Experimental results

InSb (light holes) was studied experimentally, and its hole mass equals 0.02 m_e.
As measured, PbSe (Fm-3m, NaCl structure, L-point valley, band-edge mass, transverse) is found to have a hole mass of 0.036 m_e.
Hg0.9Cd0.1Te (7.2e+18 carriers per cm³, p-type, heavy holes) was studied experimentally, and its hole mass equals 0.46 m_e.
Si (light holes) was studied experimentally, and its hole mass equals 0.143 m_e.
In0.53Ga0.47As (F-43m, zinc blende, heavy holes, 300 K) was studied experimentally, and its hole mass equals 0.5 m_e.
As measured, Hg0.9Cd0.1Te (6.5e+18 carriers per cm³, p-type, heavy holes) is found to have a hole mass of 0.53 m_e.
Sb2Te3 (R-3m, upper valence band, pocket principal axis m1) was studied experimentally, and its hole mass equals 0.084 m_e.
As measured, CdS (P63mc, wurtzite, B valence band, along c) is found to have a hole mass of 0.81 m_e.
As measured, Ge (heavy hole, along [100]) is found to have a hole mass of 0.284 m_e.
GaAs (heavy holes) was studied experimentally, and its hole mass equals 0.35 m_e.
GaAs (single effective value) was studied experimentally, and its hole mass equals 0.5 m_e.
InP (p-type, cyclotron mass, B along [100], light holes, 110 K) was studied experimentally, and its hole mass equals 0.12 m_e.
As measured, Bi2Te3 (curvature mass of one valley, longitudinal, 298 K) is found to have a hole mass of 0.207 m_e.
Ga0.47In0.53As (light holes) was studied experimentally, and its hole mass equals 0.0503 m_e.
As measured, ZnSe (F-43m, zincblende, 300 K) is found to have a hole mass of 0.75 m_e.
As measured, CuGaS2 (average) is found to have a hole mass of 0.69 m_e.
InP (F-43m, zincblende, heavy holes, 298 K) was studied experimentally, and its hole mass equals 0.56 m_e.
As measured, HgSe (F-43m, sphalerite) is found to have a hole mass of 0.17 m_e.
InSb (band edge, heavy holes) was studied experimentally, and its hole mass equals 0.32 m_e.
As measured, ZnS (zincblende and wurtzite not distinguished, 300 K) is found to have a hole mass of 0.58 m_e.
CdTe (along [100], heavy holes) was studied experimentally, and its hole mass equals 0.62 m_e.
As measured, ZnS (P63mc, wurtzite, top valence band (Γ9), approximate, along c) is found to have a hole mass of 1.4 m_e.
As measured, GaAs (F-43m, zincblende, heavy holes) is found to have a hole mass of 0.47 m_e.
As measured, InAs (F-43m, density-of-states) is found to have a hole mass of 0.33 m_e.